## ZnSe (film, 1.3e+17 carriers per cm³, p-type, N-doped, Hall, 293 K)
Experimental results
hole mobility: 38.5 cm²/(V s)

## Cu2O (film, polycrystalline, pulsed laser deposited at 500 °C, Hall)
Experimental results
hole mobility: 107 cm²/(V s)

## CdSe (P63mc, wurtzite, 300 K)
Experimental results
hole mobility: 75 cm²/(V s)

## Si (Fd-3m, diamond, highest reported value, drift, 300 K)
Experimental results
hole mobility: 480 cm²/(V s)

## ZnSe
Experimental results
hole mobility: 110 cm²/(V s)

## Ge (pure material, 300 K)
Experimental results
hole mobility: 1900 cm²/(V s)

## GaSb (1.4e+17 carriers per cm³, undoped p-type, 80 K)
Experimental results
hole mobility: 2800 cm²/(V s)

## C (Fd-3m, diamond, natural, highest value in selected high-quality crystals, Hall)
Experimental results
hole mobility: 2010 cm²/(V s)

## CuGaSe2 (I-42d, 1e+16 carriers per cm³, p-type, 4 ohm cm, 76 K)
Experimental results
hole mobility: 140 cm²/(V s)

## Hg0.67Cd0.33Te (film, 1.3e+17 carriers per cm³, p-type, Sb-doped, 500 C preanneal and 200 C Hg-saturated anneal, Hall, 77 K)
Experimental results
hole mobility: 196 cm²/(V s)

## Sb2Se3 (Pnma, in the basal plane)
Experimental results
hole mobility: 0.7 cm²/(V s)

## C (Fd-3m, diamond, synthetic, boron-doped, NA-ND 1.689e18 cm-3, 300 K)
Experimental results
hole mobility: 1200 cm²/(V s)

## GaAs (F-43m, zincblende, 77 K)
Experimental results
hole mobility: 4000 cm²/(V s)

## C (Fd-3m, film, diamond, high-quality CVD film)
Experimental results
hole mobility: 480 cm²/(V s)

## Si (1e+16 carriers per cm³, low field, doping density 1e16 cm-3, 300 K)
Experimental results
hole mobility: 430 cm²/(V s)

## PbO (P4/nmm, tetragonal)
Experimental results
hole mobility: 80 cm²/(V s)

## C (Fd-3m, film, diamond, B-doped layer on highly oriented diamond film on Si, Hall, 440 K)
Experimental results
hole mobility: 135 cm²/(V s)

## SnS (orthorhombic, in the basal plane)
Experimental results
hole mobility: 90 cm²/(V s)

## AgBr (Fm-3m, sodium chloride structure, bulk crystal, trap-limited drift mobility, drift, 298 K)
Experimental results
hole mobility: 1.1 cm²/(V s)

## ZnAs2
Experimental results
hole mobility: 50 cm²/(V s)

## GaSb (film, p-type MBE film on GaAs, 4-6e16 carriers per cm3, 300 K)
Experimental results
hole mobility: 670 cm²/(V s)

## Bi1.04Cu1.05Se0.99Cl0.01O (1.1e+17 carriers per cm³, p-type at this temperature, mixed conduction, Hall, 300 K)
Experimental results
hole mobility: 1.79 cm²/(V s)

## Si (p-type, doping below 1e15 cm-3, approximate)
Experimental results
hole mobility: 500 cm²/(V s)

## GaP (approximate, 298 K)
Experimental results
hole mobility: 120 cm²/(V s)

## Fe0.999Re0.001Si2 (Cmce, polycrystal, 1.2e+18 carriers per cm³, β, p-type, sintered, about 95% dense, Hall, 300 K)
Experimental results
hole mobility: 1.8 cm²/(V s)

## SnTe
Experimental results
hole mobility: 500 cm²/(V s)

## CuCrO2 (film, p-type, spray pyrolysis at 345 C)
Experimental results
hole mobility: 0.0064 cm²/(V s)

## Ge (listed as (light) hole mobility, 298 K)
Experimental results
hole mobility: 1820 cm²/(V s)

## S (S8 molecular crystal, along perpendicular to (111), drift, 300 K)
Experimental results
hole mobility: 10 cm²/(V s)

## Si (maximum value, 300 K)
Experimental results
hole mobility: 450 cm²/(V s)

## Hg0.8Cd0.2Te (minority holes in n-type, approximate, 77 K)
Experimental results
hole mobility: 700 cm²/(V s)

## CuGaTe2 (I-42d, chalcopyrite, p-type)
Experimental results
hole mobility: 40 cm²/(V s)